{"formula": "Mg2GeO4 (Pnma, olivine, 298 to 1273 K)", "source": "measured", "volume thermal expansion coefficient [10⁻⁶/K]": 41}
{"formula": "SnO2 (P42/mnm, rutile, 298 K)", "source": "measured", "volume thermal expansion coefficient [10⁻⁶/K]": 10}
{"formula": "KI (Fm-3m, rock salt, 298 K)", "source": "measured", "volume thermal expansion coefficient [10⁻⁶/K]": 126}
{"formula": "NaF (fcc, 300 K)", "source": "measured", "volume thermal expansion coefficient [10⁻⁶/K]": 99}